| composition | refractive index, measured |
|---|---|
| TiO2 (Pbca, at 589 nm, brookite, yellow light, least principal value) | 2.583 |
| NaH2AsO4(H2O)2 (at 589 nm, least principal value, 298 K) | 1.4794 |
| GaAs (at the GaAs laser emission wavelength, near 860 nm) | 3.6 |
| InN (long-wavelength limit) | 2.88 |
| Ge (film, approximate, at midpoint of transparency range) | 4.2 |
| RbAlSi3O8 (at 589 nm, monoclinic, probably sanidine structure, least principal value) | 1.524 |
| GaAs (at 4000 nm) | 3.3062 |
| NH4H2PO4 (at 600 nm, relative to vacuum, along c, 298 K) | 1.4788 |
| NH4H2PO4 (at 589 nm, greatest principal value) | 1.5241 |
| Mn4As(SiO4)3OH (at 589 nm, middle principal value) | 1.751 |
| Mg2B6O11(H2O)15 (P21/c, at 589 nm, inderite, middle principal value) | 1.491 |
| Al (at 1000 nm, 298 K) | 1.5148 |
| NaNO2 (at 1014 nm, least principal value) | 1.34 |
| NaNO2 (at 588.9 nm, along a) | 1.3455 |
| Na3PO4 (at 589 nm, least principal value) | 1.493 |
| PbWO4 (I41/a, at 589 nm, stolzite, relative to air, along c) | 2.182 |
| KCa4(Si4O10)2F(H2O)8 (at 589 nm, apophyllite, single value for anisotropic crystal) | 1.54 |
| KHF2 (at 589 nm, least principal value) | 1.327 |
| Pb3O4 (at 589 nm, minium, in the basal plane) | 2.42 |
| Al(OH)3 (at 589 nm, gibbsite, average over directions) | 1.57 |
| Si (film, typical value across the near-infrared) | 3.49 |
| CaY(CO3)2F (at 589 nm, synchysite-(Y), in the basal plane) | 1.65 |
| Te (along c) | 6.2 |
| Pb9Ca5MnSi9O33 (P3, at 589 nm, ganomalite, along c) | 1.945 |
| Na2Ni(SO4)2(H2O)4 (at 589 nm, least principal value) | 1.513 |
| BaAl2Si2O8 (C2/c, at 589 nm, celsian, middle principal value) | 1.599 |
| KAlSi3O8 (at 589 nm, orthoclase (adularia), greatest principal value) | 1.5246 |
| Mn2AsO4(OH) (at 589 nm, eveite, orthorhombic crystal) | 1.715 |
| Si3N4 (amorphous, film, at 500 nm) | 2.06 |
| ZrSiO4 (at 589.3 nm, zircon, approximate, varies between samples, in the basal plane) | 1.923 |
| KH2PO4 (at 600 nm, in air, along c) | 1.468 |
| NaAl3(PO4)2(OH)4 (at 589 nm, brazilianite, mean of principal indices) | 1.612 |